## La2CuO4 (orthorhombically distorted K2NiF4 type)
Experimental results
magnetic order: antiferromagnetic

## CeRhIn5 (tetragonal, incommensurate helical along c)
Experimental results
magnetic order: antiferromagnetic

## LaRh6B4
Experimental results
magnetic order: ferromagnetic

## PrMnO3 (Pnma, orthorhombic perovskite, GdFeO3 type, A-type, slight spin canting with weak ferromagnetism)
Experimental results
magnetic order: antiferromagnetic

## Ni3Fe (Pm-3m, Cu3Au type, ordered state)
Experimental results
magnetic order: ferromagnetic

## Co2MnAl (B2/L21)
Experimental results
magnetic order: ferromagnetic

## LaCaFeO4
Experimental results
magnetic order: antiferromagnetic

## PrO2 (face-centered cubic)
Experimental results
magnetic order: antiferromagnetic

## PbFe12O19 (hexagonal ferrite)
Experimental results
magnetic order: ferrimagnetic

## SrFe0.7Co0.3O2.5 (powder, brownmillerite, moments along c axis)
Experimental results
magnetic order: antiferromagnetic

## Sm (nine-layer stacking, below 14 K, moments parallel to c-axis)
Experimental results
magnetic order: antiferromagnetic

## NdMnO3 (A-type, Mn spins along b)
Experimental results
magnetic order: antiferromagnetic

## CaSrFe1.5Mn0.5O5 (Gy-type to Gx-type)
Experimental results
magnetic order: antiferromagnetic

## Gd2.8La0.2Fe5O12 (Ia-3d, garnet)
Experimental results
magnetic order: ferrimagnetic

## Dy3Al5O12 (Ia-3d, garnet)
Experimental results
magnetic order: antiferromagnetic

## RbFeBr3 (P63cm, KNiCl3 type, triangular spin structure below 2.0 K)
Experimental results
magnetic order: antiferromagnetic